Researchers measured Na3AlF6 (at 589 nm, cryolite, α, greatest principal value) and found that its refractive index is 1.3396.
Researchers measured NH4H2PO4 (at 579.065 nm, relative to air, along c, 298 K) and found that its refractive index is 1.4793.
Researchers measured Si2O3 (film, SiO evaporated slowly or in oxygen) and found that its refractive index is 1.6.
When ZnS (at 5000 nm, Cleartran grade, 298 K) is measured, the refractive index is 2.243.